Experimental results

SiO2 (amorphous, fused silica, Herasil silica glass, homogeneous, under gamma irradiation, two temperatures only, for Na, 1473 to 1573 K) | measured | activation energy of diffusion 22.96 kcal/mol
Cu (for Au, 1084 to 1341 K) | measured | activation energy of diffusion 50.75 kcal/mol
Ti0.8Mo0.2 (polycrystal, for U, 1173 to 1673 K) | measured | activation energy of diffusion 64.6 kcal/mol
Ti (polycrystal, β, first of two listed Arrhenius terms, for Co, 1173 to 1873 K) | measured | activation energy of diffusion 30.6 kcal/mol
Nb (polycrystal, for C, 403 to 553 K) | measured | activation energy of diffusion 33.02 kcal/mol
Cu (for Zn, 873 to 1323 K) | measured | activation energy of diffusion 45.6 kcal/mol
Pd0.6Ag0.4 (for T) | measured | activation energy of diffusion 6.8 kcal/mol
Co0.891Ni0.109 (for Ni, 1137 to 1321 K) | measured | activation energy of diffusion 65.6 kcal/mol
Pt (alloy initially 14.9 at% Ni, for Ni, 1316 to 1674 K) | measured | activation energy of diffusion 43.1 kcal/mol
Ti (α, chemical diffusion, 0.14 at.% C to solubility limit, for C, 1009 to 1108 K) | measured | activation energy of diffusion 43.5 kcal/mol
Ni0.81Fe0.19 (for Fe, 1223 to 1523 K) | measured | activation energy of diffusion 53 kcal/mol
C (graphite, for U, in the basal plane) | measured | activation energy of diffusion 115 kcal/mol
C (for Ag, in the basal plane, 1023 to 1323 K) | measured | activation energy of diffusion 64.3 kcal/mol
Se (polycrystal, for Tl, 323 to 473 K) | measured | activation energy of diffusion 8.1 kcal/mol
PbTe (Fm-3m, rock-salt, for Sb, 773 to 1073 K) | measured | activation energy of diffusion 35.5 kcal/mol
Tl (P63/mmc, α, hcp, for Tl, in the basal plane, 422 to 500 K) | measured | activation energy of diffusion 22.6 kcal/mol
Tl (polycrystal, beta, for Au, 503 to 583 K) | measured | activation energy of diffusion 6 kcal/mol
Co (polycrystal, β, for Co, 1373 to 1678 K) | measured | activation energy of diffusion 67.7 kcal/mol
CuZn (β, ordered, 45.65-48.1 at.% Zn, curved Arrhenius plot, linear approximation, for Cu, 653 to 723 K) | measured | activation energy of diffusion 37.09 kcal/mol
Mg2SiO4 (forsterite, self-diffusion, for O, along c, 1548 to 1898 K) | measured | activation energy of diffusion 95 kcal/mol
Ni (polycrystal, for Ni, 1358 to 1573 K) | measured | activation energy of diffusion 69.5 kcal/mol
MgAl2O4 (spinel, anhydrous, for O) | measured | activation energy of diffusion 100 kcal/mol
V (for O) | measured | activation energy of diffusion 28 kcal/mol
Ca0.15Zr0.85O1.85 (15 mol% CaO stabilized, for O, 973 to 1373 K) | measured | activation energy of diffusion 28.1 kcal/mol
Ag (for Au, 903 to 1283 K) | measured | activation energy of diffusion 48.28 kcal/mol
Th (polycrystal, alpha, for Pa, 1043 to 1183 K) | measured | activation energy of diffusion 74.7 kcal/mol
ThO2 (Fm-3m, polycrystal, fluorite, normal (Fickian) diffusion stage, Rn-222 from Ra-226 built into the lattice, for Rn) | measured | activation energy of diffusion 93 kcal/mol
Mo (Im-3m, bcc, high-temperature term of two-exponential fit, for Mo) | measured | activation energy of diffusion 130.6 kcal/mol
KMg3AlSi3O10(OH)2 (phlogopite, cylindrical diffusion geometry, for Ar) | measured | activation energy of diffusion 58 kcal/mol
Fe (Im-3m, polycrystal, α, for Mn, 1073 to 1173 K) | measured | activation energy of diffusion 52.5 kcal/mol
Ni (for Au, 1173 to 1373 K) | measured | activation energy of diffusion 65 kcal/mol
Al (polycrystal, for Pb, 773 to 876 K) | measured | activation energy of diffusion 34.8 kcal/mol